Reported measurements

composition, source, unit cell
"Ni50Mn25Al25 (Pm-3m, B2 austenite)", measured, a = 2.91 Å
"Cs2NaNiF6 (R-3m, 12L elpasolite, Cs2NaCrF6 type)", measured, "a = 6.2 Å, c = 30.03 Å"
Mg3(BN2)N (hexagonal), measured, "a = 3.54 Å, c = 16.034 Å"
"BiPd (powder, α (monoclinic))", measured, "a = 5.628 Å, b = 10.662 Å, c = 5.675 Å"
"Ta2C (P-3m1, CdI2 type (C6))", measured, "a = 3.1 Å, c = 4.94 Å"
Cu3AsS4 (orthorhombic), measured, "a = 6.46 Å, b = 7.43 Å, c = 6.18 Å"
"Ba(Ag0.5I0.5)O3 (Fm-3m, (NH4)3FeF6 type)", measured, a = 8.46 Å
SrSnO3, measured, a = 4.033 Å
(CdSO4)3(H2O)8 (monoclinic), measured, "a = 9.47 Å, b = 11.84 Å"
"K7Pu6F31 (R-3, Na7Zr6F31 type)", measured, "a = 14.93 Å, c = 10.28 Å"
Cd2SnO4 (cubic spinel), measured, a = 9.206 Å
CaF2 (host lattice for dilute Eu2+ doping), measured, a = 5.46 Å
"Cu2MnAl (Im-3m, bcc, disordered high-temperature phase)", measured, a = 2.97 Å
"IrB0.9 (P-6m2, WC type, high-temperature)", measured, "a = 2.815 Å, c = 2.823 Å"
CuTb3.33Pb1.5S7 (monoclinic), measured, "a = 13.129 Å, b = 3.979 Å, c = 12.176 Å"
HfV2 (hydrogen-free compound), measured, a = 7.37 Å
"Li2Ca(NH)2 (P-3m1, trigonal, anti-La2O3 type layered)", measured, "a = 3.566 Å, c = 5.954 Å"
"Sr8Al11Ga5Si30 (I-43m, powder, type VIII clathrate, 298 K)", measured, a = 10.449 Å
"Ni5W6C (η, cubic)", measured, a = 10.873 Å
"Co3S4 (Fd-3m, spinel)", measured, a = 9.416 Å
"NaCeSe2 (R-3m, NaFeO2 type)", measured, "a = 4.303 Å, c = 20.76 Å"
CdTiO3 (orthorhombic perovskite type), measured, "a = 5.301 Å, b = 7.606 Å, c = 5.419 Å"
"H (P63/mmc, hcp, solid hydrogen below -259.34 C)", measured, "a = 3.776 Å, c = 6.162 Å"
"URuGa (P-62m, Fe2P type, along a)", measured, a = 7.076 Å